Reported measurements

According to lab measurements, K2CsC60 (Fm-3m, fcc, cryolite structure) has a unit cell of a = 14.292 Å.

In the laboratory, Pb3(PS4)2 (P213, cubic) shows a unit cell of a = 10.925 Å.